Laboratory data

composition, source, Curie temperature [K]
Gd2Ni17 (approximate value), measured, 200
Fe0.91Co0.09Si, measured, 14
"Zn0.984Co0.016O (film, epitaxial PLD film on (0001) sapphire)", measured, 150
CoS2 (from onset of rapid susceptibility rise), measured, 124
"Co2TiAl (Fm-3m, polycrystal, L21 Heusler)", measured, 126
La0.7Sr0.3MnO3, measured, 364
MnCr2O4 (spinel), measured, 43
SmCo2Cu3, measured, 405
MnFe2O4 (spinel), measured, 560
Pr2Fe17, measured, 286
Ni0.975Co0.025, measured, 665
"Dy0.55Er0.45Al2 (Fd-3m, cubic Laves (MgCu2 type))", measured, 39.3
Li0.5Fe1.25Mn1.25O4 (spinel), measured, 100
EuSe (ferromagnetic phase below an antiferromagnetic one), measured, 2.8
Co5Gd, measured, 1035
"GaV4S8 (R3m, rhombohedral lacunar spinel, onset of cycloidal and ferromagnetic order)", measured, 13
GdMn6Ge6, measured, 463
Li0.5Fe1.5GaO4 (spinel), measured, 448
Tb (ferromagnetic to helical antiferromagnetic transition), measured, 221
GdNi5, measured, 27
GdCo2 (crystalline), measured, 404
NiCr2O4 (approximate), measured, 65
La0.7Sr0.3MnO3 (rhombohedrally distorted perovskite), measured, 390
Fe84Nb7B9 (amorphous), measured, 299